Values from experiment

[lab-measured] Y5Si3: density = 4.514 g/cm³
[lab-measured] BaSn0.65Pb2.35 (R-3m, BaPb3 type, X-ray density): density = 8.97 g/cm³
[lab-measured] NaCaB5O6(OH)6(H2O)5 (ulexite, specific gravity): density = 1.96 g/cm³
[lab-measured] Mn (β, cubic, A13, high-temperature phase, actual measurement temperature unclear): density = 7.325 g/cm³
[lab-measured] SiO2 (orthorhombic, 298 K): density = 2.26 g/cm³
[lab-measured] GaCl3 (triclinic): density = 2.47 g/cm³
[lab-measured] Mg2Tl (P-62m, powder, Fe2P type): density = 6.05 g/cm³
[lab-measured] W (printed as specific gravity): density = 19.3 g/cm³
[lab-measured] Pb7Sb8S19 (C2/c, heteromorphite, directly measured, natural mineral): density = 5.73 g/cm³
[lab-measured] K3Na7Mg2(SO4)6(NO3)2(H2O)6 (humberstonite): density = 2.25 g/cm³
[lab-measured] PuSi2 (β, hexagonal, theoretical density): density = 9.18 g/cm³
[lab-measured] ReO2 (298 K): density = 11.4 g/cm³
[lab-measured] KMnO4 (printed as specific gravity): density = 2.71 g/cm³
[lab-measured] CdTe (cubic): density = 5.86 g/cm³
[lab-measured] CuI (cubic): density = 5.62 g/cm³
[lab-measured] SnCl2: density = 3.951 g/cm³